{"formula": "KAlSiO4 (at 589 nm, kaliophilite, in the basal plane, 298 K)", "source": "measured", "refractive index": 1.537}
{"formula": "CaZrSi2O7 (C2, at 589 nm, gittinsite, natural, greatest principal value)", "source": "measured", "refractive index": 1.738}
{"formula": "Al(OH)3 (at 589 nm, I, greatest principal value)", "source": "measured", "refractive index": 1.587}
{"formula": "Na2B4O7(H2O)10 (at 589 nm, borax, anisotropic crystal)", "source": "measured", "refractive index": 1.4694}
{"formula": "CaAl2Si3O10(H2O)3 (at 589 nm, scolecite, middle principal value)", "source": "measured", "refractive index": 1.51}
{"formula": "LiYF4 (at 1053 nm, in the basal plane, 300 K)", "source": "measured", "refractive index": 1.4482}
{"formula": "PbMoO4", "source": "measured", "refractive index": 2.32}
{"formula": "SiO2 (P42/mnm, at 589 nm, stishovite, synthetic, in the basal plane)", "source": "measured", "refractive index": 1.799}